Measured properties

NaF | measured | melting point 1266 K
KNO3 (hexagonal) | measured | melting point 607 K
Cr2O3 (trigonal) | measured | melting point 2713 K
Bi (R-3m, A7) | measured | melting point 544.59 K
Si (Fd-3m, diamond) | measured | melting point 1685 K
Np | measured | melting point 913.2 K
CsBF4 | measured | melting point 828 K
CaF2 (in H2) | measured | melting point 1691 K
NaSc(BH4)4 (powder) | measured | melting point 410 K
H2 (solid) | measured | melting point 13.8 K
EuTe (cubic crystals) | measured | melting point 1799.2 K
RbI | measured | melting point 920 K
Se (monoclinic, metastable phase) | measured | melting point 413 K
Sr | measured | melting point 1047 K
H2S | measured | melting point 190.25 K
TlCl (cubic) | measured | melting point 703 K